Task: give the experimental result for AgDySe2 (tetragonal, AgYbS2 type).
Answer: unit cell a = 7.97 Å, c = 12.28 Å

Task: give the experimental result for LuBa2Cu3O7 (123, O7-delta).
Answer: unit cell a = 3.87 Å, b = 3.8 Å, c = 11.69 Å

Q: What unit cell has been measured for OsAs2 (loellingite)?
A: a = 5.41 Å.

Task: give the experimental result for Al2Si2O5(OH)4(H2O)2 (halloysite (10 A), two-layer monoclinic).
Answer: unit cell a = 5.14 Å, b = 8.9 Å, c = 20.7 Å

Task: give the experimental result for V26Fe44Si30 (P41212, D).
Answer: unit cell c = 8.65 Å

Task: give the experimental result for MgF2 (tetragonal).
Answer: unit cell a = 4.64 Å, c = 3.06 Å

Task: give the experimental result for EuVO4 (I41/amd, ZrSiO4 type).
Answer: unit cell a = 7.19 Å, c = 6.33 Å

Task: give the experimental result for CdAl2Te4 (tetragonal, larger tetragonal superstructure cell).
Answer: unit cell a = 8.55 Å, c = 48.98 Å